When SrH2 (C29 type) is measured, the unit cell is a = 6.377 Å, b = 7.358 Å, c = 3.883 Å.